BaTiO3 (ceramic, tetragonal perovskite, polarized ceramic, 298 K) | experimental | piezoelectric coefficient d31 -50 pC/N
PbLi0.015Mg0.0198Nb0.0852Zr0.44Ti0.44O3 (ceramic, 0.7 wt% MnO2 added, poled, density 7.86 g/cm3, MnO2 pre-ground) | experimental | piezoelectric coefficient d31 -69 pC/N
Na0.5K0.5NbO3 | experimental | piezoelectric coefficient d31 -50 pC/N
PbZr0.65Ti0.35O3 (film, (111)-oriented film on substrate) | experimental | piezoelectric coefficient d31 -160 pC/N
BaTiO3 (ceramic, poled at 123 C and cooled in field, 298 K) | experimental | piezoelectric coefficient d31 -47 pC/N
BaTiO3 (ceramic, perovskite, tetragonal, poled) | experimental | piezoelectric coefficient d31 -78 pC/N
Ba0.97Pb0.03TiO3 (ceramic, composition converted from 96:4 by mass) | experimental | piezoelectric coefficient d31 -38 pC/N
Pb(Zn0.2933Nb0.5867)Ti0.12O3 (298 K) | experimental | piezoelectric coefficient d31 -210 pC/N